composition, source, unit cell
"NaPF6 (Fm-3m, cubic)", lab-measured, a = 7.61 Å
Fe2N (orthorhombic), lab-measured, "a = 2.76 Å, b = 4.82 Å, c = 4.42 Å"
"CeN (Fm-3m, NaCl type)", lab-measured, a = 5.01 Å
Hg5Ga2Se8 (tetragonal), lab-measured, "a = 8.28 Å, c = 11.71 Å"
"PbTe (recommended, from fit to measured a(T), 300 K)", lab-measured, a = 6.46 Å
"Zn(OH)2 (α, CdI2 type, hexagonal layer structure, variable c)", lab-measured, a = 3.11 Å
Fe3(SO4)4(H2O)14 (römerite), lab-measured, "a = 6.46 Å, b = 15.31 Å, c = 6.34 Å"
CaSiO3 (wollastonite-2M (parawollastonite)), lab-measured, "a = 15.36 Å, b = 7.29 Å, c = 7.08 Å"
"Li (Im-3m, bcc (A2), 90 K)", lab-measured, a = 3.48 Å
PdLi2P2O7, lab-measured, "a = 12.86 Å, b = 7.5 Å, c = 5.81 Å"
"SmOBr (P4/nmm, PbFCl type)", lab-measured, a = 3.95 Å
"AlBr3 (AlBr3 type, monoclinic)", lab-measured, c = 10.17 Å
Ti2SC (211 MAX phase), lab-measured, "a = 3.21 Å, c = 11.22 Å"
Fe4C (P-43m), lab-measured, a = 3.88 Å
"Au10Sn (P63/mmc, β, Ni3Ti type)", lab-measured, "a = 2.9 Å, c = 9.51 Å"
Na1.67Mg0.67Al10.33O17 (β''-alumina), lab-measured, "a = 5.61 Å, c = 33.54 Å"
"VCo3 (VCo3 type, hP24)", lab-measured, "a = 5.03 Å, c = 12.27 Å"
"BiY0.95Eu0.05InNbO7 (Fd-3m, powder, cubic pyrochlore, 298 K)", lab-measured, a = 10.57 Å
"Np2S3 (η, Sb2S3 type)", lab-measured, "a = 10.32 Å, b = 10.62 Å, c = 3.86 Å"
Al6Si2O13 (mullite), lab-measured, "a = 7.49 Å, b = 7.63 Å, c = 2.87 Å"
"Cu3N (Pm-3m, ReO3 type)", lab-measured, a = 3.81 Å
CuGaS0.5Se1.5 (chalcopyrite), lab-measured, "a = 5.51 Å, c = 10.88 Å"
"Cu2CdSiS4 (low-temperature, orthorhombic)", lab-measured, b = 6.48 Å
"Cs3Fe2Cl9 (hexagonal, Cs3As2Cl9 type)", lab-measured, "a = 7.28 Å, c = 8.9 Å"